Experimental results

formula, source, diffusion prefactor D0 [cm²/s]
"Fe0.9891V0.0109 (polycrystal, γ, paramagnetic, for Fe, 1373 to 1573 K)", measured, 0.53
"Si (interstitial oxygen, about 300 C to melting point, for O)", measured, 0.13
"Mg2SiO4 (forsterite, for Fe, along c, 1398 to 1573 K)", measured, 0.031
"Cr (polycrystal, higher-energy of two components, for Fe, 1253 to 1693 K)", measured, 0.47
"InAs (F-43m, zincblende, for Sn)", measured, 1.49e-06
"K0.27Na0.73AlSi3O8 (alkali feldspar, in air, for Sr, along perpendicular to [010])", measured, 45
"Si (interstitial solute, for Li)", measured, 0.0025
"Ti (Im-3m, β, 1 atm N2, for N, 1173 to 1873 K)", measured, 0.035
"Cu (fcc, for Cu)", measured, 0.33
"Ta (Im-3m, bcc, for O)", measured, 0.006
"Si (intrinsic, for O)", measured, 0.07
"Ag0.935Cd0.065 (tracer diffusion in homogeneous alloy; percentages taken as atomic, for Cd, 844 to 1195 K)", measured, 0.33
"Fe0.7Ni0.3 (Fm-3m, gamma, chemical interdiffusion, for Ni, 1273 to 1563 K)", measured, 15
"Ti (β, low-temperature term of two-exponential fit, for Ni, 1200 to 1900 K)", measured, 0.017
"Ni (Fm-3m, fcc, self-diffusion, for Ni)", measured, 1.3
"CaMgSi2O6 (diopside, QFM oxygen buffer, for Ce, in the basal plane)", measured, 0.794
"Ag (for Sn, 893 to 1073 K)", measured, 0.17
"Ge (for As, 900 to 1200 K)", measured, 4.5
"Cu0.992Sn0.008 (polycrystal, for Cu, 1005 to 1145 K)", measured, 0.07
Cu (for Cu), measured, 0.6
Er (for Er), measured, 4.5
"Ag (for Ag, 773 to 1223 K)", measured, 0.54
"InAs (for Hg, 923 to 1123 K)", measured, 1.45e-05
"KCl (for Cl, 833 to 1023 K)", measured, 61
"Ti (Im-3m, β, for Sn, 1173 to 1523 K)", measured, 0.00038
"Cd (chemical diffusion, 0-4.0 at.% Hg, for Hg, 429 to 475 K)", measured, 2.57
"Pt (Fm-3m, fcc, second term of two-exponential fit, for Pt, 773 to 1998 K)", measured, 88.6
"TiO2 (P42/mnm, rutile, hydrothermal anneal, about 100 MPa water, for O, along c, 973 to 1373 K)", measured, 2.41e-08
"Sb (for Sb, in the basal plane, 773 to 903 K)", measured, 0.1
"Fe0.937Si0.063 (polycrystal, for Fe, 1073 to 1573 K)", measured, 0.5
"Nb (for H, 300 to 600 K)", measured, 0.0005
"Fe (α, paramagnetic, for Fe, 1043 to 1157 K)", measured, 2.01